[lab-measured] HoTe (Fm-3m, NaCl type): unit cell = a = 6.049 Å
[lab-measured] Yb2S3 (Sb2S3 type): unit cell = a = 10.435 Å, b = 3.786 Å, c = 10.33 Å
[lab-measured] Na2Th(SO4)3(H2O)6: unit cell = a = 5.567 Å, b = 16.81 Å, c = 15.76 Å
[lab-measured] V1.98Cr0.02O3 (β (corundum type), 298 K): unit cell = a = 4.997 Å, c = 13.926 Å
[lab-measured] Cu6GeWS8 (P63mc, catamarcaite): unit cell = a = 7.524 Å, c = 12.39 Å
[lab-measured] Pb3SeO5 (orthorhombic): unit cell = c = 5.753 Å
[lab-measured] Nd3Ni2B2N3 (tetragonal): unit cell = a = 3.6 Å, c = 20.49 Å
[lab-measured] CrSb (P63/mmc, NiAs type): unit cell = a = 4.13 Å, c = 5.45 Å
[lab-measured] Mg1.0267Fe1.96Nb0.0133O4 (Fd-3m, ceramic, spinel, slowly cooled from 1200 C): unit cell = a = 8.368 Å
[lab-measured] UO2F (powder, monoclinic cell): unit cell = b = 6.81 Å
[lab-measured] Pb18.5As25S56 (liveingite): unit cell = a = 8.37 Å, b = 70.49 Å, c = 7.91 Å
[lab-measured] La(Mg0.5Ti0.5)O3 (perovskite): unit cell = a = 3.932 Å